CdIn₂S₄ has a wider band gap (2.28 eV) than Ga0.6In0.4As (0.9 eV).